Experimental results

| compound | Vickers hardness [kgf/mm²], measured |
|---|---|
| Fe0.933Ni0.067 (kamacite, approximate, unshocked meteoritic metal, 7.0 wt% Ni, 100 g load) | 155 |
| NiTi (polycrystal, 55 wt% Ni, near-equiatomic, annealed bar) | 190 |
| W (soft condition) | 250 |
| Co (99.98% Co, zone refined, 1173 K) | 17 |
| HfMoNbTaTiZr (Im-3m, bcc) | 505 |
| MgO (ceramic, 2.5 kgf load, dense) | 500 |
| NbC (microhardness) | 2400 |
| B (R-3m, beta-rhombohedral) | 5000 |
| Al2O3 (R-3c, corundum structure, microhardness) | 2108 |
| Os (P63/mmc, hcp, as-cast) | 800 |
| Ti50Nb35Si15 (amorphous, melt-quenched ribbon, 100 g load) | 625 |
| TiC | 3170 |